{"formula": "PbSe (cubic, 298 K)", "source": "experimental", "elastic constant C44 [GPa]": 16}
{"formula": "Tl (P63/mmc, hcp, 300 K)", "source": "experimental", "elastic constant C44 [GPa]": 7.3}
{"formula": "MgSiO3 (perovskite)", "source": "experimental", "elastic constant C44 [GPa]": 200}
{"formula": "CaFeSi2O6 (hedenbergite, 298 K)", "source": "experimental", "elastic constant C44 [GPa]": 55}
{"formula": "SiO2 (α-quartz, 298 K)", "source": "experimental", "elastic constant C44 [GPa]": 58}
{"formula": "KF (Fm-3m, rocksalt)", "source": "experimental", "elastic constant C44 [GPa]": 12}
{"formula": "Kr (Fm-3m, fcc, first sound, 114 K)", "source": "experimental", "elastic constant C44 [GPa]": 1.3}
{"formula": "ZnS (F-43m, sphalerite, 298 K)", "source": "experimental", "elastic constant C44 [GPa]": 46}
{"formula": "Ni (rounded values)", "source": "experimental", "elastic constant C44 [GPa]": 120}
{"formula": "TiN (film, cubic single-crystal film)", "source": "experimental", "elastic constant C44 [GPa]": 163}
{"formula": "SiO2 (α-quartz, cultured quartz, constant electric field, 296 K)", "source": "experimental", "elastic constant C44 [GPa]": 58}
{"formula": "Ba8Ga16Ge30 (298 K)", "source": "experimental", "elastic constant C44 [GPa]": 43}
{"formula": "(Fe0.08Ca0.85Mn0.07)3Al2Si3O12 (Ia-3d, garnet)", "source": "experimental", "elastic constant C44 [GPa]": 101}
{"formula": "MgAl2O4 (Fd-3m, spinel, natural crystal, adiabatic, cation-disordered by quenching from about 1060 K, 298 K)", "source": "experimental", "elastic constant C44 [GPa]": 156}
{"formula": "KBr (Fm-3m, NaCl structure, adiabatic, 298 K)", "source": "experimental", "elastic constant C44 [GPa]": 5.1}
{"formula": "BaTiO3", "source": "experimental", "elastic constant C44 [GPa]": 61}